Experimental results

compound & method & formation enthalpy [kcal/mol] \\
\hline
AmCl3 (298 K) & experiment & -251 \\
B2S3 (298 K) & experiment & -61 \\